Measured properties

compound	hyperfine field (measured) [T]
Fe0.861Mn0.139 (polycrystal, bcc, Fe with 2 or more Mn nearest neighbours, for Fe, 298 K)	28.1
YCo12B6 (18h site, h1 subspectrum, 0.5 wt% 57Fe, low temperature, for Fe)	14.9